Measured properties

compound	unit cell (measured)
BaNiO3 (P63mc, powder, hexagonal)	c = 4.832 Å
TmCo3B2 (P6/mmm, 298 K)	c = 3.019 Å
NaBeBP2O8(H2O)0.33 (cubic)	a = 12.413 Å
Cu2(OH)3Cl (II α, setting with c as layer stacking axis)	a = 5.65 Å, c = 5.73 Å
Ag4Pb4Sb12S24 (andorite IV (quatrandorite), monoclinic, alternative axis setting)	a = 13.04 Å, b = 19.18 Å, c = 17.07 Å
Cu1.70Fe0.05S ((FCC)1, 393 K)	a = 5.596 Å
CaMg4(AsO3)2F4 (nanlingite)	a = 10.24 Å, c = 25.76 Å
CdNd4(SiO4)3O (P63/m, fluorapatite type)	a = 9.562 Å, c = 7.075 Å